composition & method & refractive index \\
\hline
Ba2NaNb5O15 (at 488 nm, greatest principal value, 293 K) & experiment & 2.399 \\
K4Fe(CN)6 (middle principal value) & experiment & 1.589 \\
ZnFe2(AsO4)2(OH)2(H2O)4 (P21/c, at 589 nm, ojuelaite, middle principal value) & experiment & 1.73 \\
Y4Al(SiO4)2(OH)2F5 (P1, at 589 nm, kuliokite-(Y), least principal value) & experiment & 1.656 \\
Al (film, at 550 nm, wavelength approximate) & experiment & 0.76 \\
MgSO3(H2O)6 (at 589 nm, hexagonal, least principal value) & experiment & 1.464 \\
SnO2 (at 589 nm) & experiment & 2.09 \\
PbWO4 (at 589 nm, stolzite, tetragonal) & experiment & 2.269 \\
(NH4)2SiF6 (at 589 nm, cubic) & experiment & 1.3696 \\
SiO2 (at 28650 nm, α-quartz, in the basal plane) & experiment & 2.622 \\
As40S30Se30 (amorphous, film, at 632.8 nm, before light exposure) & experiment & 2.763 \\
Si (at 310 nm) & experiment & 5.01 \\
Nb0.67Ti0.33 (at 3000 nm, not annealed) & experiment & 6.48 \\
Si3N4 (amorphous, film, 300 K) & experiment & 2 \\
ZnSe (at 586 nm) & experiment & 2.631 \\
Na2Cr2O7(H2O)2 (P21/m, at 589 nm, monoclinic, greatest principal value) & experiment & 1.751 \\
Si (at 413.3 nm) & experiment & 5.222 \\
C60 (at 630 nm, fcc) & experiment & 2.2 \\
LiTaO3 (at 3.189e+06 nm, microwave, at 94 GHz, along c) & experiment & 6.5 \\
Na6K2Si6Al6O24(SO4)(H2O)2 (P63, at 589 nm, pitiglianoite, along c) & experiment & 1.506 \\
PbMoO4 (at 589 nm, wulfenite, single value listed) & experiment & 2.4 \\
Nd(BO2)3 (at 589 nm, middle principal value) & experiment & 1.78 \\
NaIO3 (Pnma, at 589 nm, orthorhombic, greatest principal value) & experiment & 1.74 \\
MnAl2Si2O6(OH)4 (Ccce, at 589 nm, carpholite, middle principal value) & experiment & 1.63 \\
SiO2 (P41212, at 589 nm, low (α) cristobalite, mean index) & experiment & 1.48 \\
CuBr (at 1064 nm) & experiment & 2.045 \\
Al2SiO4F2 (at 589 nm, topaz, middle principal value, 298 K) & experiment & 1.62 \\
TiN0.2C0.8 (at 400 nm) & experiment & 2 \\
Al2(PO4)(OH)3 (C2/m, at 589 nm, augelite, greatest principal value) & experiment & 1.5877 \\
Al2Si2O5(OH)4 (at 589 nm, dickite, middle principal value) & experiment & 1.563 \\
KBr (at 1500 nm, 293 K) & experiment & 1.5399 \\
InAs (at 800 nm) & experiment & 3.73 \\